Experimental results

Experiments find that C (polycrystal, graphite, pyrolytic graphite, along c, 298 K) has a Young's modulus of 10 GPa. Experiment gives Be (technical grade) a Young's modulus of 284 GPa.